Experimental results

Experiments find that Sn (I41/amd, β (white tin), in the basal plane, 73 K) has a linear thermal expansion coefficient of 9.4 10⁻⁶/K.
Experiment gives AgCl0.25Br0.75 a linear thermal expansion coefficient of 32 10⁻⁶/K.
Experiments find that Si3N4 (film, approximate, LPCVD film) has a linear thermal expansion coefficient of 1.6 10⁻⁶/K.
Experiment gives Bi2V0.85Ti0.15O5.5 (γ, oxygen-deficient (5.5-δ), differential value, 1073 K) a linear thermal expansion coefficient of 10.06 10⁻⁶/K.
Experiments find that BaTiO3 (ceramic) has a linear thermal expansion coefficient of 9.1 10⁻⁶/K.
Experiment gives Si3N4 (ceramic, sintered, 293 to 1273 K) a linear thermal expansion coefficient of 3 10⁻⁶/K.
Experiment gives AgCd (cubic, 298 K) a linear thermal expansion coefficient of 20 10⁻⁶/K.
Experiment gives Ce3S4 a linear thermal expansion coefficient of 12.5 10⁻⁶/K.
Experiment gives Al (approximate rounded engineering value) a linear thermal expansion coefficient of 23.4 10⁻⁶/K.
Experiments find that Fe (500 K) has a linear thermal expansion coefficient of 14.4 10⁻⁶/K.
Experiment gives Ge (Fd-3m, diamond, 300 K) a linear thermal expansion coefficient of 5.7 10⁻⁶/K.
Experiments find that Dy (P63/mmc, hcp, approximate, mean, 273 to 298 K) has a linear thermal expansion coefficient of 8.6 10⁻⁶/K.